compound	static permittivity (lab-measured)
Al2O3 (ceramic, at 30 MHz)	9